Reported measurements

compound & method & Curie temperature [K] \\
\hline
Fe2VO4 (spinel) & experiment & 440 \\